According to lab measurements, CsH (cubic, 298 K) has a formation enthalpy of -54 kJ/mol.

According to lab measurements, Yb2O3 (298 K) has a formation enthalpy of -1814 kJ/mol.